Au25Ge4Sn11Te60 (powder, cubic, laser-crystallized sputtered film, scraped off, 100 K) | experimental | unit cell a = 2.988 Å
Np (P4212, β) | experimental | unit cell a = 4.9 Å, c = 3.39 Å
K2(VO)3(P2O7)2 (α) | experimental | unit cell a = 17.407 Å, b = 11.344 Å, c = 7.296 Å
CeCoSi3 (I4mm, BaNiSn3 type) | experimental | unit cell a = 4.135 Å, c = 9.567 Å